formula	diffusion prefactor D0 (measured) [cm²/s]
Si (interstitial Fe, for Fe, 1073 to 1343 K)	0.00095